Measured properties

formula & method & monoclinic angle β [°] \\
\hline
(NH4)NiGa1.84In0.16(PO4)3(H2O)2 (monoclinic) & experiment & 109 \\
K3BAs2 (monoclinic) & experiment & 111 \\
Na2HPO4(H2O)7 (monoclinic) & experiment & 97 \\
Ni3.39Sn4 & experiment & 104 \\
K2EuSiSe5 (monoclinic, 171 K) & experiment & 92 \\
CuPdF6 (monoclinic) & experiment & 91 \\
CaMg(B3O3(OH)5)2(H2O)6 (inderborite) & experiment & 90 \\
Mn3Mn2Al(Si3AlO10)(OH)8 (pennantite) & experiment & 97 \\
Al6(AsO4)3(OH)9(H2O)13 (penberthycroftite, monoclinic, 298 K) & experiment & 94 \\
Rb0.27MnO2 (2x5 tunnel structure, A2/m setting) & experiment & 92 \\
NaCaB5O9(H2O)5 (probertite) & experiment & 100 \\
FeZn13 (powder, zeta) & experiment & 101 \\
Fe2NiSe4 (powder, Cr3S4 type) & experiment & 92 \\
NaAlSi2O6 (jadeite) & experiment & 107 \\
Pb8Al4Si8O20(SO4)2(CO3)4(OH)8 (kegelite) & experiment & 91 \\
BPS4 (monoclinic) & experiment & 75 \\
LiBaFeF6 (LiBaCrF6 type) & experiment & 91 \\